Laboratory data

formula	Pockels coefficient (lab-measured) [pm/V]
Ba2NaNb5O15 (at 633 nm, orthorhombic, r13, low frequency (unclamped))	15
LiIO3 (hexagonal, r13, 298 K)	4.1